Fe0.48Rh0.52 (paramagnetic Curie point) | lab-measured | Curie-Weiss temperature 641 K
Co(NH4)2(SO4)2(H2O)6 (Curie-Weiss law valid down to 0.2 K, below liquid helium temperatures, along K2 magnetic axis) | lab-measured | Curie-Weiss temperature -0.017 K
Fe2(SO4)3 (65 to 300 K) | lab-measured | Curie-Weiss temperature -65 K
CoCl2 (along c) | lab-measured | Curie-Weiss temperature -35 K
NpBe13 (Fm-3c, polycrystal, NaZn13 type, Curie-Weiss fit below 70 K) | lab-measured | Curie-Weiss temperature -12 K
Co0.5Ni0.5O1.71 (powder, metastable, delithiated) | lab-measured | Curie-Weiss temperature -60 K
Pr0.92Mn1.08O3 (powder) | lab-measured | Curie-Weiss temperature 54 K
(Mo0.6Re0.4)0.99Fe0.01 (Im-3m, bcc) | lab-measured | Curie-Weiss temperature -5 K
LaMnO3 (nonstoichiometric, 37.1% Mn4+, high-temperature phase) | lab-measured | Curie-Weiss temperature 355 K
EuNi2As2 | lab-measured | Curie-Weiss temperature -12 K
CaBaCo4O7 (from high-temperature susceptibility) | lab-measured | Curie-Weiss temperature -1720 K
GdNi4B | lab-measured | Curie-Weiss temperature 45 K
Zn1.35Mn1.3Sn0.35O4 (I41/amd, hausmannite type, tetragonal) | lab-measured | Curie-Weiss temperature -340 K
UCo2Ge2 (I4/mmm, ThCr2Si2 type) | lab-measured | Curie-Weiss temperature -350 K
DyCu6Al6 (I4/mmm, ThMn12 type) | lab-measured | Curie-Weiss temperature -14 K
Nd (α, fit 145-300 K) | lab-measured | Curie-Weiss temperature -16 K